Fe2.4Ti0.6O4 (inverse spinel) by measurement -> Curie temperature 150 °C
BaFe11.5Cu0.333Nb0.167O19 (P63/mmc, ceramic, M-type hexagonal ferrite) by measurement -> Curie temperature 414 °C
Y1.29Ca0.75Sm0.4Lu0.56Fe4.25Ge0.75O12 (Ia-3d, film, garnet) by measurement -> Curie temperature 203 °C
Ni79.5Mo2.5Fe18.0 by measurement -> Curie temperature 460 °C
Fe0.513Co0.487 (50 wt% Co) by measurement -> Curie temperature 980 °C
Cr2Te3 (NiAs type (B8) with vacant Cr sites) by measurement -> Curie temperature -80 °C
Sm2Fe17N3 by measurement -> Curie temperature 470 °C
Gd (approximate value) by measurement -> Curie temperature 16 °C